| formula | reflectance [%], experimental |
|---|---|
| Ag3AsS3 (proustite, white light, natural mineral, mean value) | 26.4 |
| Mo (at 10000 nm) | 94 |
| Pt (film, at 600 nm, electrolytically deposited) | 64.2 |
| Ni (film, at 600 nm, freshly evaporated mirror coating, 293 K) | 65 |
| Pt (film, at 700 nm, freshly evaporated mirror coating, 293 K) | 73 |
| ZnFe2O4 (Fd-3m, franklinite, spinel, visible light) | 15 |
| Pt7Cu (Fm-3m, at 546 nm, kitagohaite, Ca7Ge type) | 66.6 |
| Ag3Pb6Sb11S24 (P21/c, at 580 nm, ramdohrite, R1, lower of two polarised values) | 35.3 |
| Ag3SbS3 (at 420 nm, pyrargyrite, minimum) | 35 |
| BaCO3 (at 22000 nm, witherite, natural crystal, in the basal plane) | 4.5 |
| Cr (film, at 560 nm, 298 K) | 66 |
| Rb (at 539.6 nm) | 81.7 |
| Ag3SbS3 (at 700 nm, pyrargyrite, minimum) | 23 |
| Ag2S (P21/c, at 370 nm, acanthite, in air, unpolarised, mean over natural polished samples) | 28.9 |
| Sn (film, at 101.6 nm, evaporated on glass, near-normal incidence, 298 K) | 23.4 |
| MgAl2O4 (Fd-3m, at 546 nm, spinel, natural mineral, in air) | 6.9 |